Laboratory data

According to lab measurements, Sr2RuO4 (I4/mmm, K2NiF4 type) has a density of 5.911 g/cm³.

In the laboratory, K2ZrSi3O9 (P-6, wadeite, natural) shows a density of 3.1 g/cm³.

In the laboratory, Ba(Mg0.33Ta0.67)O3 (perovskite-type) shows a density of 7.657 g/cm³.

In the laboratory, Nd2Zr2O7 shows a density of 6.34 g/cm³.

According to lab measurements, Li4Cu8Ge3S12(H2O) (cubic, 263 K) has a density of 2.786 g/cm³.

According to lab measurements, Dy5Co6Sn18 (I41/acd, powder, Tb5Rh6Sn18 type, X-ray density) has a density of 8.789 g/cm³.

In the laboratory, NH4Cl (cubic, 290 K) shows a density of 1.53 g/cm³.

According to lab measurements, Tl (hexagonal, 300 K) has a density of 11.8 g/cm³.

According to lab measurements, Fe3C (Pnma, cementite, orthorhombic, ferromagnetic, from 0-31 GPa thermal compression fit, 300 K) has a density of 7.68 g/cm³.

In the laboratory, H2 (solid, solid at triple point, 13.803 K) shows a density of 0.0865 g/cm³.

According to lab measurements, BaBe2Si2O7 (Pna21, barylite, calculated from X-ray cell) has a density of 4.038 g/cm³.

In the laboratory, AgI (P63mc, iodyrite, calculated from X-ray cell) shows a density of 5.7 g/cm³.

In the laboratory, Mg4Fe2(SiO4)3 (olivine (hyalosiderite), natural mineral, composition close to formula) shows a density of 3.566 g/cm³.

In the laboratory, AmO (fcc) shows a density of 13.397 g/cm³.

In the laboratory, S (α (orthorhombic), 298 K) shows a density of 2.086 g/cm³.

According to lab measurements, Zn(MnO4)2(H2O)6 has a density of 2.47 g/cm³.